formula, source, effective paramagnetic moment [μB]
TmCo2Si2 (for Tm), measured, 6.9
"TbCo2B2C (for Tb, along a)", measured, 9.6
"UOSe (P4/nmm, for U)", measured, 2.87
"MnSeO4(HgO)2 (powder, for Mn, 83 K)", measured, 5
"UNTe (P4/nmm, PbFCl type, for U)", measured, 1.87
"KO3 (per O3- ion (one unpaired electron per formula unit), for O)", measured, 1.63
Tb0.4Dy0.6Al2 (average over both rare earths), measured, 10.2
"Er0.8Pr0.2 (polycrystal, average per rare-earth atom)", measured, 8.68
YCo4B (for Co), measured, 2.18
"CeFe2Al9.9Si0.1 (Cmcm, polycrystal, YbFe2Al10 type, modified Curie-Weiss fit above 100 K, for Ce)", measured, 2.25
CoSO4 (for Co), measured, 5.18
Na2NiO3 (for Ni), measured, 2
(NH4)3FeF6 (for Fe), measured, 5.88
"Pr2O3 (body-centered cubic, for Pr)", measured, 3.59
"CsCuCl3 (for Cu, 90 to 300 K)", measured, 1.95
SmRu2Si2 (for Sm), measured, 0.54